[experimental] Li4MgReO6 (C2/m, two shorter bonds of compressed octahedron, for Re-O): bond length = 1.9 Å
[experimental] NaI (Fm-3m, NaCl type, for Na-I): bond length = 3.2 Å
[experimental] TbN (Fm-3m, rocksalt, for Tb-N): bond length = 2.5 Å
[experimental] RbF (for Rb-F, 298 K): bond length = 2.8 Å
[experimental] KTaO3 (Pm-3m, perovskite, for K-O): bond length = 2.8 Å
[experimental] SrCuO2 (Cmcm, for Sr-O): bond length = 2.5 Å
[experimental] ZrCl2 (CdX2 type, for Zr-Cl): bond length = 2.6 Å
[experimental] BaCrO3 (P63/mmc, 6H, Cr(2)-O(1), for Cr-O): bond length = 1.9 Å